{"formula": "KB5O8(H2O)4 (orthorhombic, 293 K)", "source": "experimental", "elastic constant C44 [GPa]": 16}